Experimental results

When MgC2 is measured, the density is 2.073 g/cm³.
When W2B5 (hexagonal) is measured, the density is 13.03 g/cm³.
Researchers measured K4Mn0.3Cd0.7Cl6 (293 K) and found that its density is 2.489 g/cm³.
When Al2O3 (fiber or wire, from specific gravity) is measured, the density is 3.97 g/cm³.
When Sn4.11Bi22.60Se38 (monoclinic, calculated from X-ray cell) is measured, the density is 7.2558 g/cm³.
Researchers measured CsBa2I5 (Eu-doped) and found that its density is 4.9 g/cm³.
Researchers measured MgCO3 (298 K) and found that its density is 3.009 g/cm³.
When KAl3(SO4)2(OH)6 (alunite, calculated X-ray density) is measured, the density is 2.82 g/cm³.
When CuSnCrS4 (cubic, X-ray density) is measured, the density is 4.587 g/cm³.
Researchers measured SiO2 (low tridymite, 296 K) and found that its density is 2.3 g/cm³.
Researchers measured Na8Mn2(Ge2Se6)2 (monoclinic, calculated from X-ray cell, 220 K) and found that its density is 4.061 g/cm³.
When Pb2Bi0.2Nb2O7.3 (pyrochlore superlattice) is measured, the density is 7.66 g/cm³.